Reported measurements

Measurements on CaF2 yield a cohesive energy of 1548 kJ/mol.
Measurements on Zn (enthalpy of atomization at 298 K, 298 K) yield a cohesive energy of 126 kJ/mol.
Measurements on S (enthalpy of atomisation at 298 K, not 0 K, 298 K) yield a cohesive energy of 277.17 kJ/mol.
Measurements on Cu (heat of sublimation at 0 K, 0 K) yield a cohesive energy of 338 kJ/mol.
Measurements on Ge (0 K) yield a cohesive energy of 372 kJ/mol.
Measurements on Bi (heat of atomisation) yield a cohesive energy of 207.1 kJ/mol.
By experiment, one obtains for Mo (sublimation enthalpy) a cohesive energy of 659 kJ/mol.
By experiment, one obtains for Rb (bcc, atomisation enthalpy at 298 K, 298 K) a cohesive energy of 82 kJ/mol.
By experiment, one obtains for Th (standard enthalpy of atomization) a cohesive energy of 602 kJ/mol.
Measurements on C (atomisation enthalpy) yield a cohesive energy of 717 kJ/mol.
By experiment, one obtains for Si (0 K) a cohesive energy of 451.3 kJ/mol.
By experiment, one obtains for Te (atomisation enthalpy at 298 K, from standard state, 298 K) a cohesive energy of 193 kJ/mol.
Measurements on Re (enthalpy of atomization) yield a cohesive energy of 791 kJ/mol.
Measurements on Ag yield a cohesive energy of 284.9 kJ/mol.
Measurements on Cs (standard atomisation enthalpy at 298 K, 298 K) yield a cohesive energy of 78 kJ/mol.
Measurements on Pt (standard sublimation enthalpy, 298 K) yield a cohesive energy of 565.7 kJ/mol.